Task: give the experimental result for ZnWO4 (wolframite).
Answer: unit cell a = 4.691 Å, b = 5.72 Å, c = 4.925 Å

Task: give the experimental result for CeO (Fm-3m, rock salt, phase prepared at high pressure).
Answer: unit cell a = 5.089 Å